Experiments find that Fe (zone-purified, 300 K) has a Vickers hardness of 65 kgf/mm².
Experiment gives FeAsS (P21/c, arsenopyrite, 100 g load) a Vickers hardness of 1081 kgf/mm².
Experiments find that VN (film, 1.1 um evaporated coating on steel) has a Vickers hardness of 1100 kgf/mm².
Experiment gives TiC (microhardness, 50 g load) a Vickers hardness of 3200 kgf/mm².
Experiments find that Eu (10 kg load) has a Vickers hardness of 17 kgf/mm².
Experiment gives SiC (ceramic, load-independent true hardness HV0, direct sintered, density 3.147 g/cm3) a Vickers hardness of 2400 kgf/mm².
Experiment gives C (graphite, natural mineral, mean) a Vickers hardness of 12 kgf/mm².
Experiment gives Au (soft condition) a Vickers hardness of 20 kgf/mm².
Experiments find that Zn (P63/mmc, hcp) has a Vickers hardness of 30 kgf/mm².
Experiment gives B4C (100 g load, 298 K) a Vickers hardness of 3200 kgf/mm².
Experiments find that CaO has a Vickers hardness of 560 kgf/mm².
Experiment gives V0.928Ga0.072 (polycrystal, as melted, 311 ppm C) a Vickers hardness of 194 kgf/mm².
Experiments find that Al has a Vickers hardness of 38 kgf/mm².
Experiments find that B4C (rhombohedral, 298 K) has a Vickers hardness of 3700 kgf/mm².
Experiment gives Pt (polycrystal, melted, annealed, 298 K) a Vickers hardness of 40 kgf/mm².
Experiments find that Bi2S3 (bismuthinite, natural mineral, mean) has a Vickers hardness of 107 kgf/mm².
Experiments find that U (polycrystal, coarse-grained, as cast, 99.95% pure) has a Vickers hardness of 187 kgf/mm².
Experiment gives Th (polycrystal, fcc, electron-beam melted three times, 80 ppm O) a Vickers hardness of 42 kgf/mm².
Experiments find that Pt0.8593Mg0.1407 (polycrystal, solution treated and water quenched) has a Vickers hardness of 140 kgf/mm².
Experiments find that ZrB (Fm-3m, NaCl type) has a Vickers hardness of 3600 kgf/mm².
Experiment gives Fe78Si12B10 (amorphous, 298 K) a Vickers hardness of 910 kgf/mm².
Experiments find that Ta (polycrystal, degassed) has a Vickers hardness of 38 kgf/mm².
Experiment gives Fe3O4 (Fd-3m, magnetite, 100 g load, polished with MgO on lead lap) a Vickers hardness of 554 kgf/mm².
Experiments find that Al2O3 (ceramic, α, bulk sintered reference) has a Vickers hardness of 1900 kgf/mm².